Values from experiment

BaB6 (effective, with Richardson constant 16 A/cm2/K2) | lab-measured | work function 3.45 eV
Mo (mean of several measurements) | lab-measured | work function 4.24 eV
Mo ((321) face, relative to emitter average) | lab-measured | work function 4.14 eV
W | lab-measured | work function 4.53 eV
CaO | lab-measured | work function 2.34 eV
GaAs (sphalerite) | lab-measured | work function 4.6 eV
Ag ((110) face) | lab-measured | work function 4.14 eV
Al | lab-measured | work function 4.2 eV
ThB6 (Richardson plot) | lab-measured | work function 2.92 eV
Bi (polycrystal) | lab-measured | work function 4.35 eV
LaB6 ((210) face, effective work function, bulk B/La = 6.09, 1600 K) | lab-measured | work function 2.46 eV
Pr0.91La0.09B6 (effective work function, activated at 1923 K; bulk composition, surface La-enriched, 1873 K) | lab-measured | work function 2.94 eV
Ba | lab-measured | work function 2.39 eV
Te | lab-measured | work function 5 eV
Ta (after long outgassing at 2200 K) | lab-measured | work function 4.16 eV
Au (Fm-3m, fcc (A1)) | lab-measured | work function 4.9 eV
Yb2O3 (apparent, from Richardson plot) | lab-measured | work function 2.7 eV
Mg | lab-measured | work function 3.63 eV
Al (Fm-3m, (001) face, fcc) | lab-measured | work function 4.41 eV
Lu (P63/mmc, hcp (A3)) | lab-measured | work function 3.14 eV
Cu (film, polycrystalline film) | lab-measured | work function 4.51 eV
InP ((110) face, n-type surface) | lab-measured | work function 4.45 eV
Cu ((100) face) | lab-measured | work function 4.63 eV
Ti (thermionic) | lab-measured | work function 4.53 eV